| compound | standard entropy [J/(mol K)], measured |
|---|---|
| MoO2 (monoclinic, 298 K) | 46.4 |
| VO (face-centred cubic, 298 K) | 38.91 |
| Ca4Si3O10(H2O)1.5 (298 K) | 330.3 |
| NaAlSi3O8 (high albite, 298 K) | 226.4 |